[experimental] Ti64Co20Fe12H95.7 (Fd-3m, E93, for H, 210 to 290 K): activation energy of diffusion = 447 meV
[experimental] LaNi4.0Al1.0H4.33 (from proton NMR jump rates, T1rho above minimum, for H): activation energy of diffusion = 440 meV
[experimental] Ta (Im-3m, bcc, dilute H, below 200 K, for H): activation energy of diffusion = 40 meV
[experimental] Ni (dilute concentration, for D): activation energy of diffusion = 401 meV